Values from experiment

Experiment gives PbTe (low wavevector limit) a zone-centre TO phonon of 1 THz.

Experiments find that GaN has a zone-centre TO phonon of 16.5 THz.

Experiments find that InSb (300 K) has a zone-centre TO phonon of 5.402 THz.

Experiment gives InP (298 K) a zone-centre TO phonon of 9.21 THz.

Experiment gives HgTe a zone-centre TO phonon of 3.5 THz.